compound & method & heat capacity [J/(mol K)] \\
\hline
Cu (commercial-purity T2 copper) & experiment & 24.5 \\
ZnSO4(H2O) (291 K) & experiment & 143 \\
LiF (271.7 K) & experiment & 39.9 \\
SiO2 (tridymite α) & experiment & 44.71 \\
PbSO4 (298.15 K) & experiment & 103.07 \\
Au (293 K) & experiment & 25.2 \\
KMnO4 (298 K) & experiment & 119.25 \\
B4C (ceramic, hot-pressed) & experiment & 52.5 \\
Cu (at about 50 C, 323 K) & experiment & 24.7 \\
Ba (Im-3m, bcc, 298 K) & experiment & 27.5 \\
Cr (273 K) & experiment & 22.8 \\
Mn (mean over the range, 273 to 373 K) & experiment & 26.7 \\
K (298.15 K) & experiment & 29.96 \\
MgO (mean over range, 273 to 373 K) & experiment & 37.4 \\
WCl4 (298 K) & experiment & 129.7 \\
Au (commercially pure, 298 K) & experiment & 25.2 \\